Measured properties

Q: What magnetic order has been measured for CrBe12 (itinerant ferromagnet)?
A: ferromagnetic.